{"formula": "YSi (TlI type)", "source": "measured", "unit cell": "a = 4.26 Å, b = 10.53 Å, c = 3.84 Å"}
{"formula": "Tl5SbO5", "source": "measured", "unit cell": "a = 10.74 Å, b = 11.78 Å, c = 13.58 Å"}
{"formula": "Ti0.75Ta0.25 (Im-3m, β (bcc))", "source": "measured", "unit cell": "a = 3.28 Å"}
{"formula": "Sr(Cr0.67U0.33)O3 (Fm-3m, (NH4)3FeF6 structure, ordered perovskite)", "source": "measured", "unit cell": "a = 8 Å"}
{"formula": "V1.2Mo6Se8 (triclinic)", "source": "measured", "unit cell": "a = 6.73 Å, b = 6.75 Å, c = 6.69 Å"}
{"formula": "Ga2Se3 (cubic)", "source": "measured", "unit cell": "a = 5.44 Å"}
{"formula": "Pb4Sm6(SiO4)6(OH)2 (P63/m, apatite)", "source": "measured", "unit cell": "a = 9.74 Å, c = 7.05 Å"}
{"formula": "K3HW2O4F6", "source": "measured", "unit cell": "a = 15.14 Å, b = 11.88 Å, c = 8.34 Å"}